The bandgap is 1.23 eV for silver indium diselenide and 1.2 eV for antimony(III) selenide (Sb2Se3).